Measured properties

Task: give the experimental result for Ru (atomisation enthalpy at 298.15 K, 298.15 K).
Answer: cohesive energy 643 kJ/mol

Q: What cohesive energy has been measured for Pt (atomisation enthalpy)?
A: 565.3 kJ/mol.

Task: give the experimental result for Al (atomisation enthalpy).
Answer: cohesive energy 327 kJ/mol

Q: What cohesive energy has been measured for Na (standard enthalpy of atomization)?
A: 107 kJ/mol.

Task: give the experimental result for Mg (atomisation enthalpy at 298 K, 298 K).
Answer: cohesive energy 150 kJ/mol

Task: give the experimental result for W (sublimation enthalpy at 298 K, 298 K).
Answer: cohesive energy 851 kJ/mol

Q: What cohesive energy has been measured for Fe (bcc, heat of sublimation)?
A: 398.5 kJ/mol.

Q: What cohesive energy has been measured for Si (standard enthalpy of atomization, not 0 K, 298 K)?
A: 450 kJ/mol.

Q: What cohesive energy has been measured for Bi (standard enthalpy of atomization at 298 K, 298 K)?
A: 208 kJ/mol.

Task: give the experimental result for Ge (standard enthalpy of formation of gaseous atoms).
Answer: cohesive energy 372 kJ/mol

Task: give the experimental result for AgBr (enthalpy of atomisation at 298.15 K, 298.15 K).
Answer: cohesive energy 496.8 kJ/mol

Q: What cohesive energy has been measured for Pr (enthalpy of atomization)?
A: 356 kJ/mol.

Task: give the experimental result for Sc (sublimation enthalpy).
Answer: cohesive energy 376 kJ/mol

Task: give the experimental result for Ge (standard enthalpy of atomization at 298 K, 298 K).
Answer: cohesive energy 375 kJ/mol

Q: What cohesive energy has been measured for K (atomisation enthalpy at 298 K from standard-state element, 298 K)?
A: 89 kJ/mol.

Task: give the experimental result for Np (standard enthalpy of atomization).
Answer: cohesive energy 465 kJ/mol

Q: What cohesive energy has been measured for Nb (enthalpy of atomization at 298.15 K, 298.15 K)?
A: 725.9 kJ/mol.

Task: give the experimental result for Np (standard enthalpy of vaporization to atoms).
Answer: cohesive energy 465 kJ/mol

Q: What cohesive energy has been measured for Mg (atomisation enthalpy at 298 K, 298 K)?
A: 147 kJ/mol.

Q: What cohesive energy has been measured for Te (trigonal, standard enthalpy of atomisation, 298 K)?
A: 196.7 kJ/mol.

Task: give the experimental result for Zr (hcp, standard enthalpy of atomisation, 298 K).
Answer: cohesive energy 609 kJ/mol

Q: What cohesive energy has been measured for Cs (enthalpy of sublimation to atoms)?
A: 78 kJ/mol.

Task: give the experimental result for Se (heat of atomization).
Answer: cohesive energy 227.1 kJ/mol

Q: What cohesive energy has been measured for Al (atomisation enthalpy at 298 K, 298 K)?
A: 314 kJ/mol.